Mn (at 451 nm) | measured | refractive index 2.11
GaAs (at 900 nm, cubic, -43m) | measured | refractive index 3.6
TiN0.8C0.2 (at 650 nm) | measured | refractive index 1.2
(NH4)2Mg(CrO4)2(H2O)6 (at 671 nm, monoclinic, middle principal value) | measured | refractive index 1.625
BaSi2O5 (at 589 nm, sanbornite (β, orthorhombic), single value for biaxial crystal) | measured | refractive index 1.617
Ta2O5 (film, at 830 nm) | measured | refractive index 2.03
Sb2O4 (Pna21, at 589 nm, middle principal value) | measured | refractive index 2.04
SiC (P63mc, at 616 nm, 6H, in the basal plane) | measured | refractive index 2.6411
W (at 4762 nm) | measured | refractive index 4.7
TlFe(SO4)2(H2O)12 (at 486.1 nm, alum) | measured | refractive index 1.5328
Ca3Cr2(SiO4)3 (Ia-3d, at 589 nm, garnet, natural uvarovite) | measured | refractive index 1.87
CaBa(CO3)2 (at 589 nm, alstonite, middle principal value) | measured | refractive index 1.671